Reported measurements

| formula | birefringence, lab-measured |
|---|---|
| AgSbS2 (at 589 nm, miargyrite) | 0.45 |
| Al2Si2O5(OH)4 (at 589 nm, nacrite) | 0.006 |
| NH4H2PO4 (green light, optically negative) | 0.045 |
| LiTaO3 (approximate, positive uniaxial) | 0.004 |